[measured] Na2S2O3(H2O)5 (298 K): formation enthalpy = -2601 kJ/mol
[measured] ThCl4 (298 K): formation enthalpy = -1186.2 kJ/mol
[measured] SiC (α, hexagonal, 298 K): formation enthalpy = -63 kJ/mol
[measured] MnCO3 (298 K): formation enthalpy = -894.7 kJ/mol
[measured] TaB2: formation enthalpy = -198.5 kJ/mol
[measured] AgCNO (fulminate, 298 K): formation enthalpy = 182 kJ/mol
[measured] Fe2SiO4 (Pnma, fayalite, 298 K): formation enthalpy = -1478 kJ/mol
[measured] CuS (298 K): formation enthalpy = -50.63 kJ/mol
[measured] Li3Bi (Fm-3m, BiF3 type (D0_3), 298 K): formation enthalpy = -224 kJ/mol
[measured] PbSO3 (Pnma, 298.15 K): formation enthalpy = -657 kJ/mol
[measured] K2Mg(SO4)2(H2O)6 (monoclinic): formation enthalpy = -4538 kJ/mol
[measured] ZrN (Fm-3m, NaCl type, 298 K): formation enthalpy = -364.9 kJ/mol
[measured] H2SeO3: formation enthalpy = -524 kJ/mol
[measured] BaCl2: formation enthalpy = -857.7 kJ/mol
[measured] KFe3AlSi3O10(OH)2 (annite, 298.15 K): formation enthalpy = -5149.3 kJ/mol
[measured] ScCl3 (trigonal): formation enthalpy = -941 kJ/mol
[measured] Fe2O3 (dehydrated at 400 C): formation enthalpy = -825 kJ/mol
[measured] PbO (298 K): formation enthalpy = -219.2 kJ/mol
[measured] LiF (Fm-3m, rock-salt, sum of Born-Haber cycle steps): formation enthalpy = -617 kJ/mol
[measured] Mg2Si2O6 (Pbcn, protoenstatite, 298 K): formation enthalpy = -3087.9 kJ/mol
[measured] Be(OH)2 (amorphous, freshly precipitated, 298 K): formation enthalpy = -897.9 kJ/mol
[measured] ICl (monoclinic): formation enthalpy = -35 kJ/mol
[measured] CaFe(SiO3)2 (hedenbergite, 298 K): formation enthalpy = -2838 kJ/mol
[measured] NaNO2 (298 K): formation enthalpy = -359 kJ/mol
[measured] OsO4: formation enthalpy = -391.25 kJ/mol
[measured] DyCl3(H2O)6 (298.15 K): formation enthalpy = -2870 kJ/mol
[measured] KCl (298 K): formation enthalpy = -435.9 kJ/mol
[measured] Mg(NO3)2(H2O)6 (298 K): formation enthalpy = -2613.3 kJ/mol
[measured] FeS (troilite): formation enthalpy = -100.4 kJ/mol
[measured] LiAlSi4O10 (petalite, 298 K): formation enthalpy = -4871.6 kJ/mol
[measured] AgZn3 (298 K): formation enthalpy = -21.8 kJ/mol
[measured] Cd(NO3)2(H2O)4 (298 K): formation enthalpy = -1650 kJ/mol